Values from experiment

- La0.3Ca0.7Fe0.3Mn0.7O3 (cubic): unit cell (experimental) a = 3.796 Å
- ZnO (P63mc, wurtzite): unit cell (experimental) a = 3.248 Å, c = 5.209 Å
- LiNiRhF6 (P42/mnm, trirutile): unit cell (experimental) a = 4.641 Å, c = 9.188 Å
- Ga10Ce18S42 (P63, hexagonal): unit cell (experimental) a = 10.03 Å, c = 6.08 Å